Measured properties

[measured] PbTa3 (Pm-3n, A15, synthesised at high pressure): superconducting temperature = 17 K